As measured, AgI (α (AgI-I, B23), approximate value, for Ag, 420 to 828 K) is found to have an activation energy of ionic conduction of 5 kJ/mol.
As measured, Li3Zn0.5Nb2O7 (polycrystal, above 160 °C, for Li) is found to have an activation energy of ionic conduction of 31 kJ/mol.
NaAl11O17 (P63/mmc, β-alumina, approximate value; actual composition variable, for Na, in the basal plane) was studied experimentally, and its activation energy of ionic conduction equals 16 kJ/mol.
As measured, Li0.45La0.85ScO3 (ceramic, LaScO3-type perovskite, total conductivity (bulk plus grain boundary), nominal composition, for Li) is found to have an activation energy of ionic conduction of 61 kJ/mol.
As measured, La10Si5.5Al0.5O26.75 (P63/m, ceramic, apatite, 90.5% dense, for O) is found to have an activation energy of ionic conduction of 56 kJ/mol.
As measured, NaI (for Na) is found to have an activation energy of ionic conduction of 118 kJ/mol.
La0.6Sr1.4LiH1.6O2 (approximate value, for H) was studied experimentally, and its activation energy of ionic conduction equals 68.4 kJ/mol.
NaAl11O17 (β-alumina, approximate value, for Na) was studied experimentally, and its activation energy of ionic conduction equals 17 kJ/mol.
As measured, NaCl (intrinsic, for Na, 833 to 1073 K) is found to have an activation energy of ionic conduction of 173 kJ/mol.
Li2(OH)Cl (on heating, for Li) was studied experimentally, and its activation energy of ionic conduction equals 53.7 kJ/mol.
NaAl11O17 (β-alumina, for Na) was studied experimentally, and its activation energy of ionic conduction equals 11.1 kJ/mol.
As measured, (ZrO2)0.85(Nd2O3)0.15 (for O) is found to have an activation energy of ionic conduction of 104 kJ/mol.